Q: What unit cell has been measured for NdBe13 (Fm-3c, NaZn13 type)?
A: a = 10.36 Å.

Q: What unit cell has been measured for Ca2Fe22O33 (R32, powder)?
A: a = 6.03 Å, c = 62.22 Å.

Q: What unit cell has been measured for Dy7Cl15 (vernier structure)?
A: a = 6.67 Å, b = 48.18 Å, c = 7.1 Å.

Task: give the experimental result for Mn3Ga4(H2O)6(PO4)6 (monoclinic).
Answer: unit cell a = 8.95 Å, b = 10.15 Å, c = 13.55 Å

Task: give the experimental result for PdSi (orthorhombic).
Answer: unit cell a = 5.6 Å, b = 6.13 Å, c = 3.38 Å

Task: give the experimental result for FeS (P63/mmc, NiAs type).
Answer: unit cell a = 3.43 Å, c = 5.8 Å

Task: give the experimental result for Si3N4 (P31c, polycrystal, α).
Answer: unit cell a = 7.75 Å, c = 5.62 Å

Task: give the experimental result for (NO)Hf(NO3)5 (I41/a).
Answer: unit cell a = 13.66 Å, c = 25.48 Å

Q: What unit cell has been measured for FeF2 (P42/mnm, rutile)?
A: a = 4.7 Å, c = 3.31 Å.

Task: give the experimental result for BN (cubic).
Answer: unit cell a = 3.61 Å

Q: What unit cell has been measured for LaNi3Mn2 (P6/mmm, powder, CaCu5 type, nominal composition)?
A: a = 5.17 Å, c = 4.14 Å.

Q: What unit cell has been measured for Ba3.9Sm9.4Ti18O54 (tungsten bronze type, fundamental lattice, fundamental subcell)?
A: a = 12.13 Å, b = 22.27 Å, c = 3.82 Å.

Task: give the experimental result for La0.95Lu0.66Sc2.39(BO3)4 (R32, huntite-family, R32).
Answer: unit cell a = 9.87 Å, c = 8.07 Å

Q: What unit cell has been measured for Ca5(SiO4)2(SO4) (ternesite, orthorhombic, axis setting with c = 1018 pm)?
A: a = 6.86 Å, b = 15.39 Å, c = 10.18 Å.

Q: What unit cell has been measured for Na3AlTi3Si6O21(H2O)3 (vinogradovite)?
A: a = 24.28 Å, c = 5.23 Å.

Task: give the experimental result for K7Th6F31 (R-3).
Answer: unit cell c = 10.45 Å